CuTlTe₂ is a semiconductor. Its band gap is 0.9 eV.

PbBi₂Te₄ exhibits a band gap of 0.2 eV.